Task: give the experimental result for SbSI (at 633 nm, paraelectric, along b, 295 K).
Answer: refractive index 3.6

Q: What refractive index has been measured for Na1.5Mg2Al5.5Si30.5O72(H2O)18 (at 589 nm, ferrierite, greatest principal value)?
A: 1.5.

Task: give the experimental result for K2(UO2)2(VO4)2(H2O)3 (at 589 nm, carnotite, single listed value).
Answer: refractive index 1.9

Q: What refractive index has been measured for Y3Al5O12 (at 1064 nm, garnet, doped with 0.725 wt% Nd3+)?
A: 1.8.